Values from experiment

- Si3N4 (amorphous, film, approximate, with Si, Si3N4's edge is higher): size of the conduction band offset (experimental) 2.1 eV